As measured, BaO (six-coordinate structure, for Ba-O) is found to have a bond length of 2.8 Å. As measured, CaCd2P2 (P-3m1, CaAl2Si2 type, for Cd-P) is found to have a bond length of 2.6 Å. C60 (fullerene C60, C=C double bond, for C-C) was studied experimentally, and its bond length equals 1.4 Å. KCr3O8 (mean of 10 K-O, for K-O) was studied experimentally, and its bond length equals 3 Å. As measured, (HgCl)3OCl (P213, cubic, for Hg-Cl) is found to have a bond length of 2.3 Å. As measured, Rh3Te2 (orthorhombic, for Rh-Te) is found to have a bond length of 2.6 Å. FeF2 (P42/mnm, rutile, the other two bonds, for Fe-F) was studied experimentally, and its bond length equals 2 Å. As measured, CaWO4 (I41/a, scheelite, for W-O) is found to have a bond length of 1.8 Å. As measured, Rb1.75Pt(CN)4(H2O)1.5 (for Pt-Pt) is found to have a bond length of 2.9 Å. ZrO2 (baddeleyite, for Zr-O) was studied experimentally, and its bond length equals 2 Å. MgWO4 (mean metal-anion distance, for Mg-O) was studied experimentally, and its bond length equals 2.1 Å. S (Fddd, orthorhombic, average, for S-S, 298 K) was studied experimentally, and its bond length equals 2 Å. Ag8GeS6 (Pna21, argyrodite, mean in GeS4 tetrahedra, for Ge-S) was studied experimentally, and its bond length equals 2.2 Å. B2O3 (II, mean over BO4 tetrahedra, for B-O) was studied experimentally, and its bond length equals 1.5 Å. PbTiO3 (Pm-3m, cubic perovskite, for Ti-O, 763 K) was studied experimentally, and its bond length equals 2 Å. As measured, TlSbO3 (for Sb-O) is found to have a bond length of 2 Å. As measured, Cd2ZrF8(H2O)6 (Mn2ZrF8·6H2O type, average Zr-F, eight-coordinate Zr, for Zr-F) is found to have a bond length of 2.1 Å. As measured, Cd (P63/mmc, hcp, for Cd-Cd) is found to have a bond length of 3 Å. As measured, Hg(NH3)2Br2 (cubic, for Hg-Br) is found to have a bond length of 3 Å. As measured, CuGaSe2 (I-42d, chalcopyrite, for Cu-Se) is found to have a bond length of 2.5 Å. As measured, NiZrH2.7 (filled-up CrB type, oC~19, for Ni-Ni) is found to have a bond length of 2.6 Å. As measured, PaOBr3 (C2, shortest of four Pa-Br distances, for Pa-Br) is found to have a bond length of 2.6 Å. Fe (Im-3m, δ (bcc), high-temperature phase, for Fe-Fe) was studied experimentally, and its bond length equals 2.5 Å. As measured, P3N3Br6 (cyclic trimer, for P-N) is found to have a bond length of 1.6 Å.